Experimental results

ThO2 (film, visible) by measurement -> refractive index 1.8
BeSeO4(H2O)4 (at 656 nm, orthorhombic, least principal value) by measurement -> refractive index 1.4639
AgBr (long-wavelength electronic limit n_inf, extrapolated) by measurement -> refractive index 2.166
Al2.25Si0.75O4.875 (at 589 nm, mullite (3:2), middle principal value) by measurement -> refractive index 1.644
NaH2AsO4(H2O)2 (at 589 nm, greatest principal value, 298 K) by measurement -> refractive index 1.5265
MgF2 (film, at 2000 nm) by measurement -> refractive index 1.35
(NH4)2Zn(SO4)2(H2O)6 (at 589 nm, monoclinic, middle principal value) by measurement -> refractive index 1.493
As2S3 (at 589 nm, orpiment, monoclinic, middle principal value) by measurement -> refractive index 2.81
LiAlSiO4 (at 589 nm, hexagonal scalenohedral, in the basal plane) by measurement -> refractive index 1.573
ZrO2 (film, at 633 nm) by measurement -> refractive index 1.92
AgAsS2 (at 589 nm, biaxial form, least principal value) by measurement -> refractive index 2.48
ZnS (at 586 nm, multispectral grade) by measurement -> refractive index 2.371
Al (at 1060 nm, 298 K) by measurement -> refractive index 1.75
SiO2 (at 589 nm, tridymite, middle principal value) by measurement -> refractive index 1.469
Mg3B2(OH)6(PO4)2(H2O)6 (at 589 nm, lueneburgite, Lüneburg specimen, least principal value) by measurement -> refractive index 1.52
BaTiO3 (at 589 nm, biaxial crystal, middle principal value, 388 K) by measurement -> refractive index 2.46
ZnO (zincite) by measurement -> refractive index 2
Pt (at 410 nm, 298 K) by measurement -> refractive index 1.75
CaLiAl2(AlBeSi2)O10(OH)2 (C2/c, at 589 nm, bityite, 2M1 polytype, middle principal value) by measurement -> refractive index 1.659
SiO2 (at 589 nm, tridymite, synthetic, least principal value) by measurement -> refractive index 1.469
Na4P2O7(H2O)10 (at 535 nm, monoclinic, least principal value) by measurement -> refractive index 1.4526
CdTe by measurement -> refractive index 2.74
LiNbO3 (along c) by measurement -> refractive index 2.1519
Y2O3 (film, at 550 nm, substrate at 250 C) by measurement -> refractive index 1.87